| formula | refractive index, measured |
|---|---|
| Fe2(SO4)3(H2O)9 (at 589 nm, coquimbite, single listed index) | 1.6 |
| MnSiF6(H2O)6 (at 589 nm, in the basal plane) | 1.4 |
| Pt(NH3)2(NO2)2 (at 589 nm, least principal value) | 1.7 |
| Sb2O3 (at 589 nm, cation coordination 3, mean if anisotropic) | 2.1 |
| LiNa5Mo9O30 (at 636.5 nm, greatest principal value) | 2 |
| BaTiO3 (tetragonal perovskite, in the basal plane) | 2.5 |
| BaF2 (at 10000 nm, approximate value, near 1000 cm-1, 298 K) | 1.4 |
| SiO2 (at 589 nm, low tridymite, greatest principal value) | 1.5 |